Values from experiment

- ZnSe (average index): refractive index (experimental) 2.6
- PbF2 (infrared): refractive index (experimental) 1.6
- ZnTe (F-43m, at 1240 nm, zincblende): refractive index (experimental) 2.8
- LiAlSi2O6 (at 589 nm, spodumene, natural mineral, sodium content unknown, least principal value): refractive index (experimental) 1.7
- Na2Si4O9 (at 589 nm, ertixiite, cubic): refractive index (experimental) 1.5
- BaSO4 (Pnma, at 589 nm, baryte, greatest principal value, 293 K): refractive index (experimental) 1.6
- WO3 (film, at 546.1 nm, anodic film, under anodising field, along field, along film normal, 298 K): refractive index (experimental) 2.1
- SrF2 (at 1000 nm, cubic): refractive index (experimental) 1.4
- CdS (below the gap): refractive index (experimental) 2.3
- KAl11O17 (at 589 nm, β-alumina, least principal value): refractive index (experimental) 1.6
- Mg3Si4O10(OH)2 (Cc, at 589 nm, talc, least principal value): refractive index (experimental) 1.5
- H2O (at 589.3 nm, ice): refractive index (experimental) 1.3